Reported measurements

C (Fd-3m, diamond, acceptor, acceptor density 2e16 cm-3, for B, 200 to 400 K) by measurement -> defect level above the valence band 0.37 eV
Ge (acceptor, for vacancy) by measurement -> defect level above the valence band 0.2 eV
Si (for Be) by measurement -> defect level above the valence band 0.19 eV
Ge (tentatively assigned to substitutional Mn, for Mn) by measurement -> defect level above the valence band 0.43 eV